Measured properties

Researchers measured Fe (polycrystal, α, for Cr, 1073 to 1153 K) and found that its diffusion prefactor D0 is 8.5 cm²/s. Researchers measured Si (interstitial diffusion, for Mn, 1173 to 1473 K) and found that its diffusion prefactor D0 is 0.0007 cm²/s. When Fe (ferrite (α, bcc), for C) is measured, the diffusion prefactor D0 is 0.0017 cm²/s. Researchers measured Ag0.9947Sb0.0053 (for Ag, 973 to 1173 K) and found that its diffusion prefactor D0 is 0.38 cm²/s. Researchers measured Zr (β, high-energy term of two-exponential fit, for Hf, 1190 to 1943 K) and found that its diffusion prefactor D0 is 0.3 cm²/s. Researchers measured Mo (Im-3m, bcc, for N) and found that its diffusion prefactor D0 is 0.0043 cm²/s. Researchers measured Ni (for O, 1123 to 1673 K) and found that its diffusion prefactor D0 is 0.049 cm²/s. Researchers measured Ca (for Fe, 823 to 1073 K) and found that its diffusion prefactor D0 is 3.2e-05 cm²/s. Researchers measured U0.59Zr0.41 (polycrystal, for U, 1173 to 1338 K) and found that its diffusion prefactor D0 is 9 cm²/s. Researchers measured Ti0.95Nb0.05 (for Nb, 1223 to 1523 K) and found that its diffusion prefactor D0 is 0.00012 cm²/s. Researchers measured V (Im-3m, bcc, for O) and found that its diffusion prefactor D0 is 0.027 cm²/s. Researchers measured Pr (polycrystal, β, for Au, 1075 to 1185 K) and found that its diffusion prefactor D0 is 0.033 cm²/s. Researchers measured Zn (for Zn) and found that its diffusion prefactor D0 is 0.15 cm²/s. Researchers measured Al (chemical diffusion, up to solubility limit, for Li, 690 to 870 K) and found that its diffusion prefactor D0 is 4.5 cm²/s. When Al2O3 (for Am, 1473 to 1703 K) is measured, the diffusion prefactor D0 is 4940000 cm²/s. Researchers measured Fe (α, for Be, 1073 to 1773 K) and found that its diffusion prefactor D0 is 17 cm²/s.